Laboratory data

compound & method & reflectance [%] \\
\hline
Bi (R-3m, green light, mean over orientations, natural mineral) & experiment & 67.5 \\
Al (at 800 nm) & experiment & 88 \\
Cu (at 9000 nm, purest commercial copper) & experiment & 98.4 \\
CaWO4 (I41/a, at 370 nm, scheelite, unpolarised, mean over many measurements of natural mineral) & experiment & 12 \\